Laboratory data

- KI (Fm-3m, NaCl type, for I, 733 to 953 K): activation energy of diffusion (lab-measured) 1.12 eV
- GaAs (above 790 C, ZnSiO3 surface source, rapid thermal drive-in, for Zn): activation energy of diffusion (lab-measured) 2.6 eV
- Si (Ga2O3 source, for Ga, 1378 to 1633 K): activation energy of diffusion (lab-measured) 3.5 eV
- CdS (for Cd, 1073 to 1273 K): activation energy of diffusion (lab-measured) 2 eV
- Cd (P63/mmc, hcp, for Cd): activation energy of diffusion (lab-measured) 0.8 eV
- La0.6Sr0.4CoO3 (film, grain bulk, approximate, oxygen-deficient, for Sr): activation energy of diffusion (lab-measured) 3.5 eV
- Ni64Zr36 (amorphous, for Au): activation energy of diffusion (lab-measured) 1.9 eV
- Si (for Ga, 1423 to 1623 K): activation energy of diffusion (lab-measured) 3.5 eV
- Cd (P63/mmc, hcp, for Cd, in the basal plane, 420 to 600 K): activation energy of diffusion (lab-measured) 0.85 eV
- Pb (for Au): activation energy of diffusion (lab-measured) 0.46 eV
- GaAs (for Au, 700 to 1250 K): activation energy of diffusion (lab-measured) 0.999 eV
- Si (transient enhanced diffusion, trapped interstitial supersaturation, SPE-regrown supersaturated alloy; migration enthalpy, not equilibrium diffusion, for Sb): activation energy of diffusion (lab-measured) 1.8 eV
- Fe0.485Al0.515 (B2, single-exponential fit, for Al): activation energy of diffusion (lab-measured) 3.52 eV
- Fe (γ, for Ni): activation energy of diffusion (lab-measured) 2.931 eV
- Fe (Fm-3m, fcc, for H): activation energy of diffusion (lab-measured) 0.44732 eV
- W (volume diffusion, for Th): activation energy of diffusion (lab-measured) 5.206 eV
- CdSe (maximum Se2 pressure, for Se, 973 to 1273 K): activation energy of diffusion (lab-measured) 1.55 eV
- Ag2HgI4 (polycrystal, α, for Ag, 313 to 383 K): activation energy of diffusion (lab-measured) 0.47 eV
- Nb (bcc, tritium, small concentration, for T): activation energy of diffusion (lab-measured) 0.135 eV
- Ge (for Au): activation energy of diffusion (lab-measured) 2.5 eV
- Si (interstitial oxygen, for O): activation energy of diffusion (lab-measured) 2.53 eV
- Ge (effective diffusivity, dissociative mechanism, for Ag): activation energy of diffusion (lab-measured) 0.45 eV
- Cu (for Cd, 1032 to 1346 K): activation energy of diffusion (lab-measured) 2.02 eV
- UO2.063 (powder, for O, 593 to 773 K): activation energy of diffusion (lab-measured) 1.29 eV